By experiment, one obtains for ZnO a piezoelectric coefficient e33 of 1.2 C/m². By experiment, one obtains for ZnO (hexagonal) a piezoelectric coefficient e33 of 1.14 C/m². Measurements on BaTiO3 (ceramic, poled ceramic, poling along axis 3) yield a piezoelectric coefficient e33 of 17.5 C/m². By experiment, one obtains for LiNbO3 a piezoelectric coefficient e33 of 1.896 C/m². By experiment, one obtains for Al0.85Sc0.15N (film, c-axis textured film) a piezoelectric coefficient e33 of 2.14 C/m². By experiment, one obtains for PbTiO3 (tetragonal) a piezoelectric coefficient e33 of 3.35 C/m². By experiment, one obtains for K0.475Na0.475Li0.05Nb0.92Ta0.05Sb0.03O3 (ceramic, poled, with 0.4 wt% CeO2 and 0.4 wt% MnO2 added) a piezoelectric coefficient e33 of 11.4 C/m². By experiment, one obtains for PbTiO3 a piezoelectric coefficient e33 of 4.4 C/m². By experiment, one obtains for Pb(Zn0.3067Nb0.6133Ti0.08)O3 ([001]-poled, multidomain, macroscopic 4mm, 298 K) a piezoelectric coefficient e33 of 15.4 C/m². By experiment, one obtains for BaTiO3 (ceramic, poled, sample II, 298 K) a piezoelectric coefficient e33 of 17.5 C/m². By experiment, one obtains for (Pb0.855Nd0.11)(Ti0.94Mn0.02In0.04)O3 (ceramic, poled, 298 K) a piezoelectric coefficient e33 of 8.81 C/m². Measurements on BaTiO3 (ceramic, poled ceramic, poling axis = 3) yield a piezoelectric coefficient e33 of 17.5 C/m². Measurements on Al0.91Sc0.09N (film, c-axis textured film) yield a piezoelectric coefficient e33 of 1.94 C/m². By experiment, one obtains for Li2B4O7 (tetragonal (4mm)) a piezoelectric coefficient e33 of 0.928 C/m². Measurements on BaTiO3 (ceramic, poled, transversely isotropic) yield a piezoelectric coefficient e33 of 17.5 C/m². Measurements on PbNb2O6 (ceramic) yield a piezoelectric coefficient e33 of 3.2 C/m². Measurements on ZnO yield a piezoelectric coefficient e33 of 1.57 C/m². Measurements on Ba0.917Ca0.083TiO3 (ceramic, poled; 95 wt% BaTiO3, 5 wt% CaTiO3, 298 K) yield a piezoelectric coefficient e33 of 13.5 C/m². Measurements on ZnO (film) yield a piezoelectric coefficient e33 of 1.22 C/m². Measurements on SbSI (polycrystal, polar axes aligned, 273 K) yield a piezoelectric coefficient e33 of 13 C/m². By experiment, one obtains for Na0.5K0.5NbO3 (ceramic, poled, 298 K) a piezoelectric coefficient e33 of 9.8 C/m².